Reported measurements

Ni2SiO4 (Pnma, olivine, to spinel, 1273 K) by measurement -> transition pressure 31 kbar
Ag2HgI4 (I-4, β, to six-coordinated structure) by measurement -> transition pressure 6.2 kbar